Values from experiment

formula & method & Vickers hardness [kgf/mm²] \\
\hline
MoSi2 (I4/mmm, polycrystal, C11b) & experiment & 899 \\
AlN (film, ion-plated hard coating) & experiment & 1400 \\